- Na3Sc2(PO4)3 (α, monoclinic NASICON type, pseudo-trigonal setting, gamma = 119.86 deg): unit cell (lab-measured) a = 8.9 Å, b = 8.9 Å, c = 22.769 Å
- KMn(BeF3)3 (P-6c2, powder, benitoite type): unit cell (lab-measured) a = 6.661 Å, c = 9.761 Å
- ZrN0.906F1.28 (subcell): unit cell (lab-measured) a = 5.186 Å, b = 5.374 Å, c = 5.368 Å
- LaYb3S6 (monoclinic): unit cell (lab-measured) a = 10.87 Å, b = 11.19 Å, c = 3.94 Å
- Fe(OH)(SO4)(H2O)2 (butlerite): unit cell (lab-measured) a = 6.5 Å, b = 7.37 Å, c = 5.84 Å
- CsCeGeS4 (orthorhombic): unit cell (lab-measured) a = 6.559 Å, b = 6.802 Å, c = 17.842 Å
- CuMoO4 (α): unit cell (lab-measured) a = 9.901 Å, b = 6.786 Å, c = 8.369 Å
- CdS (cubic): unit cell (lab-measured) a = 5.818 Å
- Fe3(PO3OH)4(H2O)4 (P21/n setting): unit cell (lab-measured) a = 5.152 Å, b = 16.629 Å, c = 8.749 Å
- CuEr3SiS7 (hexagonal): unit cell (lab-measured) a = 9.793 Å
- NaTl (Fd-3m, NaTl type (B32)): unit cell (lab-measured) a = 7.488 Å
- Eu3S4 (I-43d, Th3P4 type): unit cell (lab-measured) a = 8.532 Å
- Fe2O3 (R-3c, powder, α): unit cell (lab-measured) a = 5.046 Å, c = 13.807 Å
- La2Ni2Mg (P4/mbm, Mo2FeB2 type): unit cell (lab-measured) c = 3.926 Å
- SrLi0.23Nb0.69Ti0.08O3 (ceramic, perovskite): unit cell (lab-measured) a = 4 Å
- K6Pb4Cr6O24F2 (P63/m, powder, apatite, nominal composition): unit cell (lab-measured) a = 10.34 Å, c = 7.6 Å
- Fe2.9GeTe2 (hexagonal): unit cell (lab-measured) a = 3.963 Å, c = 16.386 Å
- PbSc0.5667W0.2833Zr0.15O3 (Fm-3m, powder, perovskite, B-site ordered, doubled perovskite cell): unit cell (lab-measured) a = 8.162 Å
- InBi (tetragonal): unit cell (lab-measured) a = 5.015 Å, c = 4.781 Å
- Ca2Ni7 (R-3m, Gd2Co7 type): unit cell (lab-measured) a = 5.009 Å, c = 36.06 Å
- Zr(SO4)2(H2O)4 (powder, orthorhombic): unit cell (lab-measured) a = 26.11 Å, b = 11.62 Å, c = 5.56 Å
- CuAl5Se8 (Fd-3m, spinel): unit cell (lab-measured) a = 10.53 Å
- NaAlGeO4 (CaFe2O4 type): unit cell (lab-measured) a = 8.871 Å, b = 10.402 Å, c = 2.84 Å
- Ir2Zr (Fd-3m, C15): unit cell (lab-measured) a = 7.359 Å
- Er0.7Pr0.3Ba2Cu3O7 (powder, fully oxidised, oxygen content 7.00 ± 0.04, 298 K): unit cell (lab-measured) a = 3.83 Å, b = 3.892 Å, c = 11.674 Å
- Co(NH3)6(SeO4)Br (K2PtCl6 type): unit cell (lab-measured) a = 10.63 Å
- Cs3CrF7 (P4/mbm, K3SiF7 type): unit cell (lab-measured) a = 8.39 Å, c = 6.247 Å
- ReCr2O6 (P42/mnm, trirutile): unit cell (lab-measured) a = 4.542 Å, c = 8.917 Å
- Li3CrF6 (β (β-Li3VF6 type)): unit cell (lab-measured) a = 14.382 Å, b = 8.594 Å, c = 10.011 Å
- NdSr2Cu2O5.76 (orthorhombic): unit cell (lab-measured) a = 3.77 Å, b = 11.438 Å, c = 20.094 Å
- CoO (Fm-3m, B1): unit cell (lab-measured) a = 4.249 Å
- U3O7 (α, tetragonal): unit cell (lab-measured) a = 5.46 Å